Experimental results

formula, source, melting point [K]
"PbF2 (C, I)", experimental, 1095
GdI3, experimental, 1198
SrNa(PO3)3 (incongruent), experimental, 1023
Zr0.5Nb0.5C (cubic), experimental, 3620
"O2 (solid, triple point)", experimental, 54.4
"SiO2 (tridymite S, metastable melting)", experimental, 1933
Ga2Te3 (α), experimental, 1063
ScF3 (I), experimental, 1803
KF (cubic), experimental, 1130
WCl6 (β), experimental, 555
NbC, experimental, 3730
Fe0.95O (wustite), experimental, 1642